K3Fe(CN)6 was studied experimentally, and its Néel temperature equals 0.13 K.
As measured, LaFeAsO (powder) is found to have a Néel temperature of 142 K.
Er2O2Bi (I4/mmm, ThCr2Si2 type) was studied experimentally, and its Néel temperature equals 3 K.
As measured, ErSb (film, epitaxial film) is found to have a Néel temperature of 4.4 K.
As measured, LaVO3 (distorted perovskite, V sublattice, onset of weak ferromagnetism) is found to have a Néel temperature of 128 K.
Sr2YRuO6 (double perovskite) was studied experimentally, and its Néel temperature equals 26 K.
As measured, Eu3O4 is found to have a Néel temperature of 6.1 K.
As measured, PuBe13 (Fm-3c, NaZn13 type) is found to have a Néel temperature of 11 K.